Some typical values of the band gap are 2.17 eV for KInSn2S6 and 2.9 eV for Sn3O4.